Laboratory data

compound	microindentation hardness (experimental) [GPa]
Si3N4 (polycrystal, Berkovich indenter, 2 N load)	22.29
B4C	30
InAs	3.237
Nb0.25Ta0.25Mo0.25W0.25C (ceramic, load 4.9 N)	21.9
WB (film, 100 g load, boride layer grown on metal at 1300 C for 5 h)	34
ZnSnP2	6.5
ZnS	2.3
Au (film, electroplated coating material)	1.194
HfC	29.6
B4C (approximate)	40
CdS (P63mc, (11-20) face, wurtzite, 300 K)	1.25
NbC (ceramic)	19.6